| formula | refractive index, experimental |
|---|---|
| (NH4)2Ca(SO4)2(H2O) (at 589 nm, koktaite, greatest principal value) | 1.536 |
| Al2O3 (R-3c, at 700 nm, corundum (ruby), ruby, about 0.05% Cr, in the basal plane) | 1.7638 |
| Al2SiO4F2 (at 589 nm, topaz, white and blue gem topaz, least principal value) | 1.61 |
| TiN0.6C0.4 (at 650 nm) | 1.35 |
| SiO2 (amorphous, at 190 nm, fused silica) | 1.561 |
| SrS2O6(H2O)4 (at 486 nm, hexagonal, relative to air, in the basal plane) | 1.5371 |
| TlCl (at 10000 nm) | 2.19 |
| CaTiSiO5 (titanite, red light, middle principal value) | 1.912 |
| Pb0.88La0.08(Ti0.35Zr0.65)O3 (at 550 nm, 298 K) | 2.45 |
| NaH2PO4(H2O) (at 589 nm, least principal value, 298 K) | 1.456 |
| NaAl11O17 (at 589 nm, beta alumina, in the basal plane) | 1.668 |
| Na2Ti2Si2O9 (Pbcn, at 589 nm, lorenzenite, least principal value) | 1.91 |
| K2Co(SO4)2(H2O)6 (at 589 nm, monoclinic, least principal value) | 1.4797 |
| KNbO3 (at 633 nm, least principal value) | 2.17 |
| K2MgSi3O8 (at 589 nm, hexagonal, in the basal plane) | 1.53 |
| MgF2 (at 300 nm, tetragonal, in the basal plane) | 1.393 |
| TiO2 (film, within transparency range) | 2.3 |
| KB5O8(H2O)4 (at 589 nm, middle principal value) | 1.436 |
| Cu (at 400 nm) | 1.48 |
| InAs (near band gap, long-wavelength side, 300 K) | 3.5 |
| SiO2 (at 589 nm, quartz, anisotropic crystal) | 1.54 |
| Rb2Zn(SO4)2(H2O)6 (at 718 nm, monoclinic, least principal value) | 1.4795 |
| FeSiO3 (at 589 nm, least principal value) | 1.7677 |
| Pt (at 2000 nm) | 5.7 |